- AgTlSe (298 K): formation enthalpy (experimental) -74.3 kJ/mol
- Fe2Si2O6 (Pbca, ferrosilite, 298 K): formation enthalpy (experimental) -2390.4 kJ/mol